Laboratory data

## Co (heat of sublimation, 298 K)
Experimental results
cohesive energy: 105 kcal/mol

## Si (Fd-3m, diamond, heat of sublimation)
Experimental results
cohesive energy: 108 kcal/mol

## Tb (hcp, heat of sublimation at 25 C, 298 K)
Experimental results
cohesive energy: 92.9 kcal/mol

## Mo (enthalpy of atomisation at 298 K, 298 K)
Experimental results
cohesive energy: 157.3 kcal/mol

## InAs (F-43m, sphalerite, heat of atomization from formation and evaporation heats)
Experimental results
cohesive energy: 139.8 kcal/mol

## Ir (enthalpy of formation of gaseous atoms, 298 K)
Experimental results
cohesive energy: 165 kcal/mol

## MgO (0 K)
Experimental results
cohesive energy: 236.99 kcal/mol

## AlN
Experimental results
cohesive energy: 263.6 kcal/mol

## Mg (enthalpy of atomisation at 298 K, 298 K)
Experimental results
cohesive energy: 35.3 kcal/mol

## Ge (enthalpy of atomization at 300 K, 300 K)
Experimental results
cohesive energy: 90 kcal/mol

## AgI
Experimental results
cohesive energy: 109 kcal/mol

## Al (enthalpy of atomization)
Experimental results
cohesive energy: 79 kcal/mol

## Rb (enthalpy of formation of gaseous atoms, 298 K)
Experimental results
cohesive energy: 19.5 kcal/mol

## Nb (Im-3m, A2, heat of sublimation at 298 K, 298 K)
Experimental results
cohesive energy: 172.5 kcal/mol

## C (Fd-3m, diamond)
Experimental results
cohesive energy: 170.4 kcal/mol

## Ir (enthalpy of formation of gaseous atoms at 298 K, 298 K)
Experimental results
cohesive energy: 160 kcal/mol

## Sn (enthalpy of atomisation from the standard state at 298 K, 298 K)
Experimental results
cohesive energy: 72 kcal/mol

## SrI2 (298 K)
Experimental results
cohesive energy: 234.3 kcal/mol

## W (enthalpy of atomization at 298 K, 298 K)
Experimental results
cohesive energy: 203.1 kcal/mol

## LiI
Experimental results
cohesive energy: 130 kcal/mol

## Kr (Fm-3m, fcc)
Experimental results
cohesive energy: 2.67 kcal/mol

## U (orthorhombic, heat of sublimation)
Experimental results
cohesive energy: 125 kcal/mol

## RbI (experimental atomization energy per formula unit)
Experimental results
cohesive energy: 123.6 kcal/mol

## B (standard enthalpy of atomisation)
Experimental results
cohesive energy: 133 kcal/mol